Experimental results

Q: What Young's modulus has been measured for W (same in all directions)?
A: 392 GPa.

Q: What Young's modulus has been measured for Au (film, evaporated film)?
A: 80 GPa.

Task: give the experimental result for Mo (773 K).
Answer: Young's modulus 283 GPa

Task: give the experimental result for TiC (1253 K).
Answer: Young's modulus 412 GPa

Q: What Young's modulus has been measured for SiC (ceramic, hot-pressed, grade SiC-HPN)?
A: 443 GPa.

Task: give the experimental result for C (diamond, along [111], 293 K).
Answer: Young's modulus 1210 GPa

Task: give the experimental result for BeO (hexagonal, 99.5% dense, 1273 K).
Answer: Young's modulus 345 GPa

Q: What Young's modulus has been measured for Al (99% pure)?
A: 70 GPa.